Values from experiment

compound, source, unit cell
TiSe2, experimental, c = 6.01 Å
SiO2 (C30 type), experimental, "a = 4.97 Å, c = 6.93 Å"
"UB2 (P6/mmm, AlB2 type)", experimental, "a = 3.136 Å, c = 3.988 Å"
"ThTi2O6 (powder, brannerite)", experimental, "a = 9.805 Å, b = 3.819 Å, c = 7.023 Å"
"PbO2 (P42/mnm, plattnerite)", experimental, "a = 4.952 Å, c = 3.386 Å"
(NH4)2NaBi(NO2)6, experimental, a = 11.01 Å
"SiO2 (P6222, high quartz)", experimental, "a = 4.999 Å, c = 5.457 Å"
Rh2B (orthorhombic), experimental, "a = 5.42 Å, b = 3.98 Å, c = 7.44 Å"
"LiFeSnO4 (powder, ramsdellite, high-temperature form, Pmcn setting)", experimental, "a = 3.066 Å, b = 5.066 Å, c = 9.87 Å"
KAl(H2P2O7)2, experimental, "a = 4.888 Å, b = 7.453 Å, c = 7.764 Å"
"Cu2MnSn (Fm-3m, L21, 298 K)", experimental, a = 6.173 Å
"AlFe24O6(PO4)17(OH)12(H2O)75 (cacoxenite, hexagonal)", experimental, a = 27.6 Å
VCl3(H2O)6, experimental, "a = 6.43 Å, b = 6.439 Å, c = 11.901 Å"
FeH2P3O10 (P21/c setting), experimental, "a = 7.381 Å, b = 8.808 Å, c = 12.399 Å"
SiAl6O2N6 (21R), experimental, "a = 3.048 Å, c = 57.19 Å"
AgHgSCl (orthorhombic), experimental, "a = 10.24 Å, b = 12.73 Å, c = 9.023 Å"
"Cd2InSe3Br (P63mc, wurtzite type)", experimental, "a = 4.209 Å, c = 6.882 Å"
CdIn2S4, experimental, a = 10.82 Å
"Mn2GeO4 (α, olivine type)", experimental, a = 5.04 Å
CoO (1473 K), experimental, a = 4.331 Å
K2AlF3SO4 (thermessaite), experimental, "a = 10.81 Å, b = 8.336 Å, c = 6.822 Å"
TiSi, experimental, a = 6.537 Å
"Bi6Zn2Ta4O21 (H-BZT, high-temperature β, monoclinic zirconolite type)", experimental, "a = 13.02 Å, b = 7.65 Å, c = 12.18 Å"
"Mn3Zn0.96N (R-3, polycrystal, M_NTE antiferromagnetic, trigonal, magnetic cell, sqrt2 x cubic a, 160 K)", experimental, a = 5.531 Å
"Li0.53Zn0.2Ti0.2V0.03Fe2.04O4 (ceramic, spinel)", experimental, a = 8.353 Å
"Ag2S (I, high-argentite, cubic, 873 K)", experimental, a = 6.269 Å
CsCl (cP2), experimental, a = 4.13 Å
RbCrS2 (~F5_1), experimental, a = 3.59 Å
Ca10(VO4)6Cl2 (apatite), experimental, a = 10.18 Å
"SnF4 (I4/mmm, tetragonal)", experimental, "a = 4.05 Å, c = 7.93 Å"
"C12Ca(NH3)2 (graphite intercalation compound, stacking repeat distance)", experimental, c = 6.62 Å
HgBa2CaCu2O6 (tetragonal), experimental, "a = 3.86 Å, c = 12.6 Å"